Values from experiment

formula, source, second-harmonic coefficient [pm/V]
RbH2AsO4 (d36 (= d14 = d25)), experimental, 0.47
"InAs (at 10600 nm, d14)", experimental, 249
"YCa4O(BO3)3 (at 1064.2 nm, d32)", experimental, 2.03
"KNbO3 (at 1064 nm, d333)", experimental, 22.3
"LiGaO2 (at 1064 nm, d31, relative to quartz d11)", experimental, -0.07
"SiO2 (at 1058.2 nm, α-quartz, chi(2)xyz, equal to 2 d14)", experimental, 0.018
"HgS (at 10600 nm, d11)", experimental, 50.2
"Ba2NaNb5O15 (at 1064 nm, d33)", experimental, -18
"NaBrO3 (at 694.3 nm, cubic, d14)", experimental, 0.28
"K3Li2Nb5O15 (at 1064.2 nm, d33, measured relative to quartz d11)", experimental, 10.5
"ZnTe (F-43m, at 1058 nm, zincblende, d14, relative to KDP d36)", experimental, 83.2
"KH2PO4 (at 1058.2 nm, chi(2)xyz, equal to 2 d14)", experimental, 0.98
"LiNbO3 (at 1060 nm, d15)", experimental, -5.5
"HIO3 (at 1065 nm, α, d36)", experimental, 4.13
"Gd2(MoO4)3 (at 1064.2 nm, d15)", experimental, -2.62
"PbNb4O11 (at 1064.2 nm, d15)", experimental, 5.89
"AlPO4 (at 1058 nm, d11)", experimental, 0.35
"KNbO3 (at 1064 nm, d24, relative to quartz d11)", experimental, 12.8
LiNbO3 (d22), experimental, 2.6
"CdS (at 1548 nm, d15)", experimental, 8
"KB5O8(H2O)4 (at 434.2 nm, orthorhombic, d31)", experimental, 0.046
"Se (at 10600 nm, trigonal, d11)", experimental, 97
"ZnTe (at 1058 nm, cubic, d14)", experimental, 83.2
"LiTaO3 (at 1064 nm, d22)", experimental, 2